Band gap
- Ir3La7: 0 eV
- IrAs2: 1.0 eV